- Al (approximate value, technical metal, 293 K): resistivity (measured) 2.857 μΩ cm
- Zn (along c, 298 K): resistivity (measured) 6.06 μΩ cm
- Cu (film, electrodeposited, annealed): resistivity (measured) 2.031 μΩ cm
- Au0.087Pd0.913 (15 wt% Au, 273 K): resistivity (measured) 15.08 μΩ cm
- Pu (polycrystal, β, average of several samples, low-temperature end of phase range): resistivity (measured) 117 μΩ cm
- Cu0.706Zn0.294 (0% cold work): resistivity (measured) 5.99 μΩ cm
- Y (hexagonal, in the basal plane, 298 K): resistivity (measured) 71.6 μΩ cm
- Nb3B2 (300 K): resistivity (measured) 45 μΩ cm
- Ir (near 273 K (temperature printed as 237 K)): resistivity (measured) 4.93 μΩ cm
- Zn (273 K): resistivity (measured) 5.6 μΩ cm
- Ti (heading says room temperature, text says near 0 C): resistivity (measured) 47.5 μΩ cm
- Mo (293 K): resistivity (measured) 6 μΩ cm
- TiN (film, 90 nm film on MgO(001), sputtered at 500 C in 20% N2): resistivity (measured) 12.4 μΩ cm
- Na0.283Pb0.717 (β, 323 K): resistivity (measured) 79.4 μΩ cm
- Fe0.730Si0.163Al0.107 (Sendust): resistivity (measured) 80 μΩ cm
- Cu (polycrystal, conductivity, 99.95% pure, annealed, 298 K): resistivity (measured) 1.72 μΩ cm
- K (ideal, residual resistivity subtracted, 150 K): resistivity (measured) 3.005 μΩ cm
- Fe0.229Ni0.771 (78 wt% Ni, annealed and quenched, 298 K): resistivity (measured) 16 μΩ cm
- C36K (stage 3, along c): resistivity (measured) 16000 μΩ cm
- Pb (293 K): resistivity (measured) 20.83 μΩ cm
- Zr0.76Fe0.24 (amorphous, sputtered, 298 K): resistivity (measured) 190 μΩ cm
- K8Ge44 (polycrystal, type I clathrate, hot-pressed pellet, 83% dense, approximate value, 298 K): resistivity (measured) 30500 μΩ cm
- Pt0.442Rh0.558 (annealed): resistivity (measured) 17.5 μΩ cm
- Cs (Im-3m, bcc, 273 K): resistivity (measured) 17.9 μΩ cm